## PuPb3 (Pm-3m, AuCu3 type)
Experimental results
unit cell: a = 4.81 Å

## GaN (zincblende)
Experimental results
unit cell: a = 4.5 Å

## Pb2Sb2O7 (deformed weberite type, I2cm setting)
Experimental results
unit cell: a = 7.484 Å, b = 7.857 Å, c = 10.426 Å

## (NaAlSiO4)6(NaNO3)1.86(H2O)1.44 (P3, powder, cancrinite)
Experimental results
unit cell: a = 12.67 Å, c = 5.19 Å

## SnP (hexagonal)
Experimental results
unit cell: a = 8.78 Å, c = 5.98 Å

## Ce0.4Pr0.6Al2
Experimental results
unit cell: a = 8.04 Å

## PdSn (MnP type (B31), Pbnm setting)
Experimental results
unit cell: a = 6.32 Å, b = 6.13 Å, c = 3.87 Å

## CaIn2P2 (hexagonal, 90 K)
Experimental results
unit cell: a = 4.022 Å, c = 17.408 Å

## LuFeMnO4 (R-3m, (1,1)-type)
Experimental results
unit cell: a = 3.449 Å

## NdRu3B2 (P6/mmm, hexagonal CeCo3B2 type)
Experimental results
unit cell: c = 3.01 Å

## Na2PrO3 (α, cubic)
Experimental results
unit cell: a = 4.84 Å

## Ti0.571N0.429 (film, as deposited, compressive stress 1.25 GPa)
Experimental results
unit cell: a = 4.257 Å

## NaAl3(PO4)2(OH)4 (brazilianite, monoclinic)
Experimental results
unit cell: a = 11.233 Å

## Cr5B3 (I4/mcm, Cr5B3 type)
Experimental results
unit cell: a = 5.46 Å

## NaMnO2 (α, O'3)
Experimental results
unit cell: a = 5.63 Å, b = 2.86 Å, c = 5.77 Å

## Cu2S (α, orthorhombic)
Experimental results
unit cell: a = 11.8 Å, b = 27.28 Å, c = 13.49 Å